Reported measurements

Experiment gives Pb (polycrystal, refined lead, extruded cable sheath, 298 K) a Vickers hardness of 4.5 kgf/mm².
Experiments find that Si3N4 (ceramic, HV10, bearing-grade ceramic) has a Vickers hardness of 1600 kgf/mm².
Experiment gives Al3Mg2 (β, 298 K) a Vickers hardness of 350 kgf/mm².
Experiments find that Fe90Zr10 (amorphous, 298 K) has a Vickers hardness of 640 kgf/mm².
Experiments find that Cr2O3 (rhombohedral) has a Vickers hardness of 2920 kgf/mm².
Experiments find that InSb (F-43m, sphalerite, square pyramid, H50) has a Vickers hardness of 220 kgf/mm².
Experiment gives C (Fd-3m, (110) face, diamond, natural type IIa, 1 kg load, along <110>, 293 K) a Vickers hardness of 9600 kgf/mm².
Experiment gives TaC (Fm-3m, NaCl type) a Vickers hardness of 1600 kgf/mm².
Experiment gives Mg (P63/mmc, hcp) a Vickers hardness of 35 kgf/mm².
Experiments find that Co66Fe4Mo2Si16B12 (amorphous, approximate value, HV 10) has a Vickers hardness of 1000 kgf/mm².
Experiments find that Cu2FeSnS4 (stannite) has a Vickers hardness of 210 kgf/mm².
Experiments find that Al2O3 (R-3c, corundum, synthetic) has a Vickers hardness of 2100 kgf/mm².
Experiment gives Ti (P63/mmc, polycrystal, α (hcp), annealed, commercial-purity Kroll Ti (about 99.2%), hardened by O and N impurities) a Vickers hardness of 180 kgf/mm².
Experiment gives Cr (polycrystal, extruded, annealed at 1100 °C, 298 K) a Vickers hardness of 110 kgf/mm².
Experiments find that Bi2Te3 (tellurbismuth) has a Vickers hardness of 21 kgf/mm².
Experiment gives AlN (298 K) a Vickers hardness of 1220 kgf/mm².
Experiments find that FeB (orthorhombic, microhardness) has a Vickers hardness of 1900 kgf/mm².
Experiment gives UIn0.8Ni4.2 (F-43m, UNi5 type) a Vickers hardness of 658 kgf/mm².
Experiment gives ZrC (film, evaporated coating deposited at 700 C) a Vickers hardness of 1250 kgf/mm².
Experiments find that Cu6SnWS8 (kiddcreekite) has a Vickers hardness of 183 kgf/mm².
Experiment gives Ir0.2Pt0.8 (annealed) a Vickers hardness of 200 kgf/mm².
Experiment gives Co72.5Si12.5B15 (amorphous, melt-spun wire, 100-160 um diameter) a Vickers hardness of 1100 kgf/mm².
Experiments find that Pt0.938Zr0.062 (3 wt% Zr, solution-treated) has a Vickers hardness of 290 kgf/mm².
Experiments find that Ho (polycrystal, approximate, evaluated value, 298 K) has a Vickers hardness of 60 kgf/mm².